Measured properties

[measured] VI2 (P-3m1, CdI2 type): Curie-Weiss temperature = -143 K
[measured] HoZn2 (Imma, KHg2 type): Curie-Weiss temperature = 26 K
[measured] NiCl2 (Curie-Weiss fit above about 140 K): Curie-Weiss temperature = 67 K
[measured] Na4Ir3O8 (cation-ordered spinel (hyper-kagome)): Curie-Weiss temperature = -650 K
[measured] TbH2.08: Curie-Weiss temperature = 7 K
[measured] Na3CoZr(PO4)3 (R-3, powder, Nasicon type): Curie-Weiss temperature = -10 K
[measured] Mn3Al2Ge3O12 (Ia-3d): Curie-Weiss temperature = -28 K
[measured] Tb2O2Se (P-3m1): Curie-Weiss temperature = -18 K